{"formula": "Be2Cr (hP12)", "source": "measured", "unit cell": "a = 4.25 Å"}
{"formula": "Ag(VO)2(PO4)2", "source": "measured", "unit cell": "a = 5.256 Å, b = 8.117 Å, c = 16.966 Å"}
{"formula": "Ca2SiO4 (β)", "source": "measured", "unit cell": "a = 5.502 Å, b = 6.745 Å, c = 9.297 Å"}
{"formula": "CaAl3(PO4)(SO4)(OH)6 (woodhouseite)", "source": "measured", "unit cell": "a = 6.96 Å, c = 16.27 Å"}
{"formula": "SmI3 (R-3)", "source": "measured", "unit cell": "a = 7.61 Å, c = 20.65 Å"}
{"formula": "CaHPO4(H2O)2 (brushite, monoclinic)", "source": "measured", "unit cell": "b = 15.15 Å"}
{"formula": "HoMnO3 (P63cm, hexagonal, LuMnO3 type, prepared at 1400 °C, air-quenched)", "source": "measured", "unit cell": "a = 6.134 Å, c = 11.41 Å"}
{"formula": "K2LiBi(NO2)6", "source": "measured", "unit cell": "a = 10.56 Å"}
{"formula": "FeAs2 (orthorhombic)", "source": "measured", "unit cell": "a = 5.3 Å, b = 5.981 Å, c = 2.882 Å"}
{"formula": "BaPt5 (P6/mmm, CaCu5 type, quenched high-temperature phase)", "source": "measured", "unit cell": "a = 5.505 Å, c = 4.342 Å"}
{"formula": "Li4PbO4 (orthorhombic)", "source": "measured", "unit cell": "a = 8.32 Å, b = 7.3 Å, c = 6.52 Å"}
{"formula": "Cu3PSe4 (enargite type)", "source": "measured", "unit cell": "a = 7.69 Å"}
{"formula": "Ti6O11 (γ, triclinic, A-centred cell, 298 K)", "source": "measured", "unit cell": "a = 5.566 Å, b = 7.144 Å, c = 24.07 Å"}
{"formula": "NH4NO3 (CsCl type, high-temperature form, above 125 C)", "source": "measured", "unit cell": "a = 4.39 Å"}
{"formula": "FeAsS (arsenopyrite type, 298 K)", "source": "measured", "unit cell": "a = 5.75 Å"}
{"formula": "V3Si (Pm-3n, beta-tungsten type, cubic phase, low temperature above 21 K transformation)", "source": "measured", "unit cell": "a = 4.718 Å"}